When SiO2 (quartz, 100 Hz to 10 MHz) is measured, the static permittivity is 4.6.
When GaPO4 (low-temperature form, point group 32, clamped, along a, 298 K) is measured, the static permittivity is 5.8.
Researchers measured CaMg(CO3)2 (R-3, dolomite, along c, 298 K) and found that its static permittivity is 6.8.
When Al2O3 (sapphire, recommended, microwave range, along c) is measured, the static permittivity is 11.6.
When Ca(Yb0.5Nb0.5)O3 (ceramic, microwave frequency) is measured, the static permittivity is 30.
Researchers measured BN (pyrolytic, microwave, one of two anisotropic values) and found that its static permittivity is 5.12.
When Al2O3 (film, 50 nm ALD film on 4H-SiC, RCA1 and HF pre-clean, annealed 500 C, 298 K) is measured, the static permittivity is 10.2.
When SrTb0.5Ta0.5O3 (ceramic, microwave frequency) is measured, the static permittivity is 29.